Band-gap energy
- Tl₃AsS₄: 1.8 eV
- thallium selenoiodide (Tl₆SeI₄): 1.86 eV